formula	formation enthalpy (measured) [kJ/mol]
Pr2(SeO3)3(SeO2)3 (powder, 298 K)	-3545.2
SeO2 (298 K)	-230.1
Na2SO4 (298 K)	-1395
MnCl2 (298 K)	-482.4
Tb(IO3)3 (298.15 K)	-1364
Fe0.945O (298 K)	-263
MoO2 (monoclinic, 298 K)	-586
CuN3 (298.15 K)	280.3
NaAlH4 (298.15 K)	-114
ZrSiO4 (α, 298 K)	-2031.2
Sm2O3 (B, 298 K)	-1833.4
TiB2 (P6/mmm, AlB2 type, 298 K)	-323.84
Sr(OH)2 (298 K)	-959.4
HClO4(H2O) (Pnma, orthorhombic, 298 K)	-384.5
LaNi (298 K)	-49.6
CoO (cubic, 298 K)	-239.3
Cs3PuCl6 (derived from reaction data, 298.15 K)	-2364.4
CaO (cubic, 293 K)	-635.5
BaSrTiO4	-2276.1
Cu(IO3)2 (monoclinic)	-411
Zn2TiO4 (tetragonal, 298 K)	-1649.8
Fe2O3 (298 K)	-830
P2O5 (298.15 K)	-1475
Ag2CO3 (298 K)	-506.3